NH4I (Fm-3m, rock-salt) by measurement -> unit cell a = 7.26 Å
Mn3CuAl12 (orthorhombic, approximate composition) by measurement -> unit cell a = 14.79 Å, b = 12.6 Å, c = 12.43 Å